Sr8Al9Ga7Si30 (7e+20 carriers per cm³, type VIII clathrate, 298 K) | experimental | electron mobility 24 cm²/(V s)
CuInSe2 | experimental | electron mobility 300 cm²/(V s)
Si (film, 5.8e+19 carriers per cm³, P-doped plasma-CVD, annealed at 600 C, 200 nm thick, vacancy-rich, Hall, 298 K) | experimental | electron mobility 60 cm²/(V s)
La3Te4 (298 K) | experimental | electron mobility 12 cm²/(V s)
In2O3 (film, 6.2e+18 carriers per cm³, body-centred cubic, Zn-doped, 4 at.% Zn/In in solution, Hall) | experimental | electron mobility 0.64 cm²/(V s)
GaN (film, 1.3e+17 carriers per cm³, undoped, 1.3 um epitaxial layer on 6H-SiC, Hall, 300 K) | experimental | electron mobility 612 cm²/(V s)
Si (lattice mobility, 300 K) | experimental | electron mobility 1350 cm²/(V s)
C (film, diamond, n-type, P-doped homoepitaxial CVD film on (001), approximate value, Hall) | experimental | electron mobility 400 cm²/(V s)